| compound | heat capacity [J/(mol K)], experimental |
|---|---|
| Fe (mean over range, 293 to 373 K) | 28 |
| Fe2O3 (hematite, 298 K) | 104 |
| CaF2 (298.15 K) | 69 |
| Zn | 26 |
| Zr (hcp, 293 K) | 24 |
| Tm2O3 (298 K) | 117 |
| Ge (Fd-3m, diamond) | 24 |
| Fe2O3 (301.23 K) | 104 |
| NaAlO2 (298 K) | 74 |
| CF1.125 ((CF)n graphite fluoride, 300 K) | 28 |
| Mg (293 K) | 24 |
| Al2O3 (α (sapphire)) | 77 |